Task: give the experimental result for CsGaSnS4 (α, orthorhombic).
Answer: density 3.7 g/cm³